Values from experiment

Ir2Lu (Fd-3m, C15) by measurement -> unit cell a = 7.44 Å
SiO2 (β-cristobalite, cubic) by measurement -> unit cell a = 7.16 Å
BaRuO3 (R-3m, 9R) by measurement -> unit cell a = 5.75 Å, c = 21.6 Å
SiC (84R, hexagonal axes) by measurement -> unit cell a = 3.08 Å, c = 211.54 Å
CdS (P63mc, wurtzite, 298 K) by measurement -> unit cell a = 4.14 Å, c = 6.72 Å
CsHgBr3 (perovskite-type) by measurement -> unit cell a = 5.77 Å
YBa2Cu3O7 (oxygen-deficient, site occupancies sum to about O6.7) by measurement -> unit cell a = 3.88 Å, b = 3.83 Å, c = 11.69 Å
CuZn2InSe4 (F-43m, sphalerite type) by measurement -> unit cell a = 5.72 Å